Values from experiment

In the laboratory, Ta (at 589 nm) shows a refractive index of 2.18.
According to lab measurements, Na3VO4(H2O)12 (at 535 nm, along c) has a refractive index of 1.5293.
In the laboratory, MgAl2O4 (film, sputtered film, middle of transparent range) shows a refractive index of 1.61.
In the laboratory, Na0.935Ca0.045K0.02Al1.045Si2.955O8 (at 589 nm, albite, natural, greatest principal value) shows a refractive index of 1.5392.